Mo (from measured single-crystal stiffnesses, 77 K) | measured | bulk modulus 270 GPa